Values from experiment

[experimental] NaCl (anion diffusion via vacancy pairs only, from fit to tracer diffusion data, for Cl): activation energy of diffusion = 2.4 eV
[experimental] NaCl (vacancy pair component, for Cl, 773 to 1023 K): activation energy of diffusion = 2.5 eV